CdS (with Ni, 300 K) by measurement -> Schottky barrier for electrons 0.45 eV
In0.1Ga0.9N (film, 6e+17 carriers per cm³, n-type, contact annealed at 300 C, with Ir) by measurement -> Schottky barrier for electrons 1.2 eV
SiC (3C, n-type, with Pt, 300 K) by measurement -> Schottky barrier for electrons 0.95 eV
CdSe (with Pt, 300 K) by measurement -> Schottky barrier for electrons 0.37 eV
GaAs ((111) face, n-type, chemically etched surface, with W, 300 K) by measurement -> Schottky barrier for electrons 0.81 eV
GaN (ion sputtered and annealed surface, with Al) by measurement -> Schottky barrier for electrons 0.9 eV
SrTiO3 (with Pt) by measurement -> Schottky barrier for electrons 1.1 eV
CdTe (vacuum cleaved, with Al, 300 K) by measurement -> Schottky barrier for electrons 0.76 eV
SiC (P63mc, 6H, n-type, as-deposited contact, with Ti) by measurement -> Schottky barrier for electrons 0.88 eV
Si ((111) face, n-type Si, polycrystalline metal, UHV cleaved, influenced by cleavage steps, with Mg, 80 K) by measurement -> Schottky barrier for electrons 0.62 eV
InP (n-type, highest reported value, with Au, 300 K) by measurement -> Schottky barrier for electrons 0.52 eV
GaAs ((100) face, 1e+18 carriers per cm³, electroless Au on Ru-activated surface, intermediate Ru submonolayer, with Au) by measurement -> Schottky barrier for electrons 1.1 eV